## Ba2YbAlO5 (monoclinic, X-ray density)
Experimental results
density: 6.431 g/cm³

## Tl (P63/mmc, hcp, 293 K)
Experimental results
density: 11.85 g/cm³